Experimental results

In the laboratory, Mg(AsO3OH)(H2O)4 (Pbca, brassite, measured specific gravity) shows a density of 2.28 g/cm³.